Laboratory data

| compound | resistivity [μΩ cm], experimental |
|---|---|
| Rb (273.15 K) | 11.54 |
| Ru (hexagonal, 298 K) | 7.6 |
| RbC8 (conductivity, stage 1 intercalated graphite, along a, 298 K) | 10 |
| Gd (hexagonal) | 140.5 |
| Pa (295 K) | 19.1 |
| Cu0.804Zn0.196 (0% cold work, from relative conductivity) | 5.08 |
| Na (printed as conductivity, 293 K) | 4.55 |
| Ni (293 K) | 6.84 |
| Ag (fcc, 273 K) | 1.5 |
| Au (conductivity) | 2.17 |
| As | 30.03 |
| Mg (293 K) | 4.52 |
| Au0.982Pd0.018 (400 K) | 3.73 |
| Fe (conductivity, low frequency, 298 K) | 10 |
| Nb (295 K) | 14.5 |
| Pb (printed as conductivity) | 22 |
| Bi3Ru3O11 (KSbO3 type, 300 K) | 2900 |
| As (293 K) | 29 |
| Mo2B5 (298 K) | 26 |
| Al (99.99% pure, zero field, 293 K) | 2.644 |
| W (80 K) | 0.6 |
| Zn (along c, 298 K) | 6.13 |
| Sn (at normal temperature, along a) | 10 |
| Cu (ideally pure, 295 K) | 1.7 |